{"formula": "HfC (cubic)", "source": "lab-measured", "Vickers hardness [kgf/mm²]": 2600}
{"formula": "W0.33NbMoTa (Im-3m, polycrystal, bcc, laser cladding deposited)", "source": "lab-measured", "Vickers hardness [kgf/mm²]": 485}
{"formula": "Be (P63/mmc, hcp, annealed, 100 g load, 298 K)", "source": "lab-measured", "Vickers hardness [kgf/mm²]": 150}
{"formula": "MgAl2O4 (ceramic, spinel, 0.1 kgf load, dense)", "source": "lab-measured", "Vickers hardness [kgf/mm²]": 1500}
{"formula": "Al30Co6Cr35Fe6Mn18Ni5 (nominal composition)", "source": "lab-measured", "Vickers hardness [kgf/mm²]": 605}
{"formula": "Rh0.322Pt0.678 (80 mass% Pt, HV 5)", "source": "lab-measured", "Vickers hardness [kgf/mm²]": 123}
{"formula": "CrMnFeCoNi (polycrystal, hot-rolled base metal before friction stir welding)", "source": "lab-measured", "Vickers hardness [kgf/mm²]": 144}
{"formula": "Ni (film, electrodeposited bright nickel coating on steel)", "source": "lab-measured", "Vickers hardness [kgf/mm²]": 300}
{"formula": "Fe (polycrystal, Armco commercial-purity iron, as-received, 10 kgf load, 298 K)", "source": "lab-measured", "Vickers hardness [kgf/mm²]": 85}
{"formula": "Cu (electrolytically polished)", "source": "lab-measured", "Vickers hardness [kgf/mm²]": 40}
{"formula": "Fe73.7Si16.6Al9.7", "source": "lab-measured", "Vickers hardness [kgf/mm²]": 530}
{"formula": "Mg", "source": "lab-measured", "Vickers hardness [kgf/mm²]": 37}
{"formula": "W2B", "source": "lab-measured", "Vickers hardness [kgf/mm²]": 2420}
{"formula": "C (diamond, approximate value)", "source": "lab-measured", "Vickers hardness [kgf/mm²]": 8000}
{"formula": "Cr3C2 (298 K)", "source": "lab-measured", "Vickers hardness [kgf/mm²]": 1300}
{"formula": "TiB2", "source": "lab-measured", "Vickers hardness [kgf/mm²]": 2940}
{"formula": "LiF (Fm-3m, NaCl structure, 293 K)", "source": "lab-measured", "Vickers hardness [kgf/mm²]": 120}
{"formula": "C (Fd-3m, diamond, 298 K)", "source": "lab-measured", "Vickers hardness [kgf/mm²]": 9800}
{"formula": "Nb (Im-3m, bcc, 293 K)", "source": "lab-measured", "Vickers hardness [kgf/mm²]": 175}
{"formula": "ZrN (film, typical PVD coating)", "source": "lab-measured", "Vickers hardness [kgf/mm²]": 2600}
{"formula": "Mg (polycrystal, 98.5% purity, hot extruded at 350 C, microhardness)", "source": "lab-measured", "Vickers hardness [kgf/mm²]": 47}
{"formula": "Ti25Zr31Nb44 (polycrystal, deformed, annealed 30 min at 900 C, water quenched)", "source": "lab-measured", "Vickers hardness [kgf/mm²]": 275}
{"formula": "Ag0.98Ti0.02 (polycrystal, annealed in Ar)", "source": "lab-measured", "Vickers hardness [kgf/mm²]": 69}
{"formula": "Mo (twice electron-beam remelted, 6 ppm O)", "source": "lab-measured", "Vickers hardness [kgf/mm²]": 145}
{"formula": "VB (Cmcm, CrB type)", "source": "lab-measured", "Vickers hardness [kgf/mm²]": 2300}
{"formula": "Fe0.9869Rh0.0131 (188 K)", "source": "lab-measured", "Vickers hardness [kgf/mm²]": 112}
{"formula": "Rh (polycrystal, annealed 900 C)", "source": "lab-measured", "Vickers hardness [kgf/mm²]": 120}
{"formula": "TiC", "source": "lab-measured", "Vickers hardness [kgf/mm²]": 2800}
{"formula": "TiC (Fm-3m, NaCl type)", "source": "lab-measured", "Vickers hardness [kgf/mm²]": 2990}
{"formula": "SiC (ceramic, HV1, mean value, pressureless sintered, density 3.1 g/cm3)", "source": "lab-measured", "Vickers hardness [kgf/mm²]": 2600}
{"formula": "Mo0.9739Os0.0261 (186 K)", "source": "lab-measured", "Vickers hardness [kgf/mm²]": 303}
{"formula": "Cu2Pd3Se4 (P21/c, jagueite, 25 g load)", "source": "lab-measured", "Vickers hardness [kgf/mm²]": 612}